Pt (99.9% purity) | measured | linear thermal expansion coefficient 8.9 10⁻⁶/K
Al2O3 (ceramic, 99% pure, density 3.83 g/cm3, 298 to 473 K) | measured | linear thermal expansion coefficient 6.3 10⁻⁶/K
CuI (marshite, 298 K) | measured | linear thermal expansion coefficient 24.5 10⁻⁶/K
HfO2 (monoclinic, 298 to 1273 K) | measured | linear thermal expansion coefficient 5.85 10⁻⁶/K